Values from experiment

Fe0.6Pd0.4 (extrapolated to 0 K) was studied experimentally, and its saturation moment per atom equals 1.9 μB.
Ho (extrapolated to 0 K, 0 K) was studied experimentally, and its saturation moment per atom equals 10 μB.
As measured, Mn4N (ε, 77 K) is found to have a saturation moment per atom of 0.23 μB.
Fe (Im-3m, bcc) was studied experimentally, and its saturation moment per atom equals 2.2 μB.
As measured, Ni (fcc, 0 K) is found to have a saturation moment per atom of 0.62 μB.
As measured, Sr2FeMoO6 (double perovskite, approximate, low temperature) is found to have a saturation moment per atom of 0.3 μB.
Nd1.1Fe4B4 (magnetisation in 8 T, 4.2 K) was studied experimentally, and its saturation moment per atom equals 0.33 μB.
Gd5Si4 (maximum observed, may be below full saturation) was studied experimentally, and its saturation moment per atom equals 4 μB.
As measured, Co0.25Ni0.75 (fcc, 298 K) is found to have a saturation moment per atom of 0.88 μB.
As measured, Ti0.93Co0.07O2 (printed per dopant cation) is found to have a saturation moment per atom of 0.033 μB.
MgFe2O4 (Fd-3m, spinel, furnace cooled, mostly inverse spinel) was studied experimentally, and its saturation moment per atom equals 0.18 μB.
As measured, Dy3Co11B4 (P6/mmm) is found to have a saturation moment per atom of 1.1 μB.
As measured, GdCo2 (crystalline compound, 4.2 K) is found to have a saturation moment per atom of 1.7 μB.
RhMnSb (F-43m, C1_b half-Heusler) was studied experimentally, and its saturation moment per atom equals 1.2 μB.
As measured, GdAl2 is found to have a saturation moment per atom of 2.4 μB.
Fe0.2Co0.8 was studied experimentally, and its saturation moment per atom equals 1.9 μB.
HoCo4B (at 5 T, 4.2 K) was studied experimentally, and its saturation moment per atom equals 1 μB.
As measured, CoCr2O4 (spinel) is found to have a saturation moment per atom of 0.021 μB.
ErNi4B (at 9 T) was studied experimentally, and its saturation moment per atom equals 1.1 μB.
As measured, ErRh4B4 (spontaneous moment, approximate, along a, 0.5 K) is found to have a saturation moment per atom of 0.67 μB.
As measured, Nd2YScFe4O12 (garnet, at 77 K, rises about 2% per tesla, 77 K) is found to have a saturation moment per atom of 0.27 μB.
As measured, MnBi (293 K) is found to have a saturation moment per atom of 1.8 μB.
Ni2MnGa was studied experimentally, and its saturation moment per atom equals 1.1 μB.
As measured, Co is found to have a saturation moment per atom of 1.8 μB.
As measured, Tb2Fe17C2.5 (R-3m, Th2Zn17 type, C content approximate, 4.2 K) is found to have a saturation moment per atom of 0.99 μB.
Pd0.99Fe0.01 (Fm-3m, fcc, printed per Fe atom) was studied experimentally, and its saturation moment per atom equals 0.097 μB.
NiFe2O4 (Fd-3m, inverse spinel, from saturation magnetization at 0 K) was studied experimentally, and its saturation moment per atom equals 0.33 μB.
Co2TiSi (low temperature compared to Tc) was studied experimentally, and its saturation moment per atom equals 0.49 μB.
As measured, GdCo2 (Fd-3m, C15) is found to have a saturation moment per atom of 1.6 μB.
As measured, Pr0.65Sr0.3Ca0.05MnO3 (Pnma, polycrystal, orthorhombic perovskite, in fields up to 4 T, 4 K) is found to have a saturation moment per atom of 0.76 μB.
As measured, Fe2O3 (maghemite (γ), 0 K) is found to have a saturation moment per atom of 0.48 μB.
As measured, GdCo12B6 (R-3m, at 10 T, 17 K) is found to have a saturation moment per atom of 0.088 μB.